[lab-measured] TaBr5: melting point = 542 K
[lab-measured] V (bcc): melting point = 2185 K
[lab-measured] TiN: melting point = 3228 K
[lab-measured] Zn (hexagonal): melting point = 692.7 K